Reported measurements

formula, source, linear thermal expansion coefficient [10⁻⁶/K]
Pt (273 to 373 K), lab-measured, 9.1
"Sn (I41/amd, β (white), along c, 273 to 293 K)", lab-measured, 29
"K (mean linear, 273 to 373 K)", lab-measured, 84
"Mg (hcp, 273 to 373 K)", lab-measured, 26
"BaFe12O19 (ceramic, approximate, commercial magnet material, 293 to 573 K)", lab-measured, 8.5
"BaZr0.5Ce0.3Y0.2O3 (perovskite, oxygen-deficient (O3-delta), in air, 873 to 1173 K)", lab-measured, 9.3
"Cu0.706Zn0.294 (polycrystal, 293 to 383 K)", lab-measured, 19
"ZrO2 (β, constant coefficient, referenced to 293 K)", lab-measured, 12
"Hg (solid, averaged over directions, 200 K)", lab-measured, 48
"Cu0.53Ni0.47 (constantan wire alloy, 298 K)", lab-measured, 15
LiNbO3 (along a), lab-measured, 15
Al (typical building material), lab-measured, 24